[lab-measured] MgO (Fm-3m, rocksalt, doped with 1600 ppm Sc, for Cr): activation energy of diffusion = 1.9 eV
[lab-measured] TiN (for Cu): activation energy of diffusion = 4.3 eV
[lab-measured] GaAs (low concentration limit, for Ag): activation energy of diffusion = 0.8 eV
[lab-measured] Si (intrinsic doping conditions, for B): activation energy of diffusion = 3.5 eV
[lab-measured] Ni (low H concentration, for H): activation energy of diffusion = 0.4 eV
[lab-measured] Si (for Si): activation energy of diffusion = 4.7 eV
[lab-measured] FeCo (Fm-3m, fcc, disordered equiatomic alloy, for Co, 1285 to 1437 K): activation energy of diffusion = 3 eV
[lab-measured] Si (substitutional-limited, for Au, 973 to 1573 K): activation energy of diffusion = 2 eV
[lab-measured] Cu (for Ni): activation energy of diffusion = 2.4 eV
[lab-measured] Ti3Al (α2, 25-35 at.% Al, for Ti): activation energy of diffusion = 3 eV
[lab-measured] Au (for Ag): activation energy of diffusion = 1.7 eV
[lab-measured] NiCr2O4 (for Cr): activation energy of diffusion = 1.9 eV
[lab-measured] Li (self-diffusion in 7Li, for Li): activation energy of diffusion = 0.52 eV
[lab-measured] Cu (for Cu): activation energy of diffusion = 2.1 eV
[lab-measured] Fe (bcc, for H): activation energy of diffusion = 0.08 eV
[lab-measured] Ti (He-implanted thin foil, low He concentration, for He): activation energy of diffusion = 1 eV
[lab-measured] Ge (Fd-3m, diamond, self-diffusion, for Ge): activation energy of diffusion = 3 eV
[lab-measured] TiSi2 (film, volume diffusion, for Ge, 873 to 1073 K): activation energy of diffusion = 3 eV